Si (Fd-3m, diamond) by measurement -> microindentation hardness 1810 kgf/mm²
Mo2C by measurement -> microindentation hardness 1500 kgf/mm²
CrB2 (P6/mmm, AlB2 type, 100 g load) by measurement -> microindentation hardness 1800 kgf/mm²
MoB2 (hexagonal) by measurement -> microindentation hardness 1280 kgf/mm²
ScB2 (P6/mmm, AlB2 type, 50 g load) by measurement -> microindentation hardness 1330 kgf/mm²